Experimental results

Mn1.69V1.31O4 (Fd-3m, spinel) by measurement -> unit cell a = 8.57 Å
BiU (cF8) by measurement -> unit cell a = 6.36 Å